Values from experiment

- Ca0.7Sm0.3TiO3 (ceramic, orthorhombic perovskite, 298 K): unit cell (experimental) a = 5.45 Å, b = 7.66 Å, c = 5.4 Å
- Nb: unit cell (experimental) a = 3.29 Å